Experimental results

By experiment, one obtains for Fe (thermocouple wire, rounded value) a resistivity of 10 μΩ cm. By experiment, one obtains for Li (given as conductivity, 273 K) a resistivity of 8.55 μΩ cm. Measurements on Sn (293 K) yield a resistivity of 12 μΩ cm. Measurements on Co (metallurgically prepared, approximate) yield a resistivity of 6.2 μΩ cm. Measurements on Pt (electrodeposit, 293 K) yield a resistivity of 10.58 μΩ cm. Measurements on Al (conductivity, bulk) yield a resistivity of 2.63 μΩ cm. By experiment, one obtains for TiC0.59 (298 K) a resistivity of 174 μΩ cm. By experiment, one obtains for W (3000 K) a resistivity of 98.9 μΩ cm. By experiment, one obtains for Tl (hexagonal, 273 K) a resistivity of 14.1 μΩ cm. Measurements on Cu0.358Pd0.642 (25 wt% Cu, 100 K) yield a resistivity of 44.12 μΩ cm. By experiment, one obtains for Cu (annealed, 1273 K) a resistivity of 9.42 μΩ cm. Measurements on Fe (vacuum-melted electrolytic iron) yield a resistivity of 10 μΩ cm. Measurements on Pd2Si (film, thin film formed by beam-annealing metal on silicon) yield a resistivity of 39 μΩ cm. By experiment, one obtains for Ho (hcp, 298 K) a resistivity of 88 μΩ cm. Measurements on U (α, along [001], 298 K) yield a resistivity of 32.1 μΩ cm. Measurements on Al0.8902Mg0.1098 (293 K) yield a resistivity of 7.76 μΩ cm. By experiment, one obtains for Ti1.02N0.98 (film, sputtered 0.1 um film, Ti-rich) a resistivity of 75 μΩ cm. By experiment, one obtains for Mo3Si (293 K) a resistivity of 21.6 μΩ cm. Measurements on Cu0.9903Zn0.0097 (400 K) yield a resistivity of 2.71 μΩ cm. By experiment, one obtains for Ni (80 K) a resistivity of 0.545 μΩ cm. Measurements on Mg (P63/mmc, hcp, along c) yield a resistivity of 3.78 μΩ cm. Measurements on Cd (polycrystal, 373.2 K) yield a resistivity of 9.8 μΩ cm. Measurements on Pt0.779Rh0.221 (13 wt% Rh, thermoelement grade, 273 K) yield a resistivity of 19 μΩ cm. Measurements on Cd (polycrystal, wrought, 293 K) yield a resistivity of 6.8 μΩ cm. By experiment, one obtains for Fe0.0105Ni0.9895 (300 K) a resistivity of 8.12 μΩ cm. By experiment, one obtains for Zr (polycrystal, reactor grade, low Hf) a resistivity of 40 μΩ cm. Measurements on Gd (approximate, 295 K) yield a resistivity of 140 μΩ cm. By experiment, one obtains for TiB2 (ceramic, hot-pressed) a resistivity of 14.4 μΩ cm. By experiment, one obtains for Fe0.412Ni0.588 (40 wt% Fe, 300 K) a resistivity of 22.5 μΩ cm. Measurements on TaC (cubic) yield a resistivity of 35 μΩ cm. Measurements on TaSi2 (film, metal on poly-Si reaction, annealed at ≤1000 C) yield a resistivity of 35 μΩ cm. By experiment, one obtains for Al (DC conductivity) a resistivity of 2.86 μΩ cm.